{"formula": "DyAl2 (for Dy)", "source": "experimental", "effective paramagnetic moment [μB]": 10.7}
{"formula": "Mn0.00343Cu0.99657 (slow-cooled solid solution, for Mn)", "source": "experimental", "effective paramagnetic moment [μB]": 4.9}
{"formula": "Ce4Pt9Al13 (Pmmn, polycrystal, fit above 100 K, for Ce)", "source": "experimental", "effective paramagnetic moment [μB]": 2.67}
{"formula": "HoAuGa (Pnma, TiNiSi type, for Ho)", "source": "experimental", "effective paramagnetic moment [μB]": 10.58}
{"formula": "ErFeO3 (Pnma, for Er)", "source": "experimental", "effective paramagnetic moment [μB]": 9.5}
{"formula": "UAl4 (Curie-Weiss fit, no diamagnetic correction, for U, 293 to 923 K)", "source": "experimental", "effective paramagnetic moment [μB]": 3.2}
{"formula": "MnF2 (tetragonal, for Mn)", "source": "experimental", "effective paramagnetic moment [μB]": 5.71}
{"formula": "CsFeCl4 (for Fe, 298 K)", "source": "experimental", "effective paramagnetic moment [μB]": 5.95}
{"formula": "La1.85Sr0.15Cu0.95Fe0.05O4 (oxygen content 4-y, for Fe)", "source": "experimental", "effective paramagnetic moment [μB]": 3.7}
{"formula": "PrOs4P12 (Im-3, filled skutterudite, for Pr)", "source": "experimental", "effective paramagnetic moment [μB]": 3.63}
{"formula": "DyBa2Cu3O7 (for Dy)", "source": "experimental", "effective paramagnetic moment [μB]": 9.7}
{"formula": "Cr3As2 (from high-temperature Curie constant, for Cr)", "source": "experimental", "effective paramagnetic moment [μB]": 2}